compound, source, hole mobility [cm²/(V s)]
"C (Fd-3m, diamond, natural p-type, mean of samples, Hall, 290 K)", measured, 1600
"Si (typical value, low doping, 300 K)", measured, 480
"InSb (F-43m, zinc blende, approximate)", measured, 750
"PbTe (Fm-3m, NaCl type, limited by polar optical scattering)", measured, 880
"Cu2GeSe3 (1.5e+17 carriers per cm³, 298 K)", measured, 238
"SnS (5e+18 carriers per cm³, along a, 300 K)", measured, 90
"Zn3As2 (1e+18 carriers per cm³, tetragonal, p-type, approximate, Hall, 297 K)", measured, 10
"GaP (film, 1e+14 carriers per cm³, p-type epitaxial CVD film, >0.4 um thick, 298 K)", measured, 150
"InSb (highest purity material, 300 K)", measured, 700
GaSb (approximate), measured, 800
"CuInS2 (I-42d, chalcopyrite)", measured, 15
"CdSe (P63mc, wurtzite, 300 K)", measured, 50
C, measured, 1400
"PbS (cubic, 298 K)", measured, 700
"CdTe (film, p-type, heavily As-doped, epitaxial, Hall, 230 K)", measured, 157
"UO2 (p-type, product of Hall coefficient and conductivity, Hall, 213 K)", measured, 40
"AlSb (F-43m, 1e+16 carriers per cm³, zincblende, p-type, annealed, 500 K)", measured, 100
"CuGa0.96Ti0.04S2 (film, 5.4e+12 carriers per cm³, chalcopyrite, p-type, Hall)", measured, 22.15
"ZnO (film, 1.1e+18 carriers per cm³, p-type, N-doped)", measured, 0.34
"Si (guide value, pure material, 300 K)", measured, 450
"Pb0.98Na0.02Te(MgTe)0.04 (1e+20 carriers per cm³, p-type, Hall, 298 K)", measured, 91
"PbTe (2.7e+18 carriers per cm³, p-type, Ag-doped 2.17e-4 at.%, Hall, 77 K)", measured, 920
"Bi0.5Sb1.5Te3 (film, 3.8e+19 carriers per cm³, p-type, polycrystalline sputtered film annealed at 300 C, nominal composition (measured Bi 8.9, Sb 30.2, Te 60.9 at.%))", measured, 104.8
"CdGeP2 (I-42d, chalcopyrite, p-type, Bi-doped, 7e14 to 4e15 holes per cm3, Hall, 300 K)", measured, 25